[measured] KCl (77 K): spin-orbit splitting of the valence band = 0.13 eV
[measured] CuCl (film, separation of the n=1 lines of the sharp and diffuse exciton series; size only, 4.2 K): spin-orbit splitting of the valence band = 0.069 eV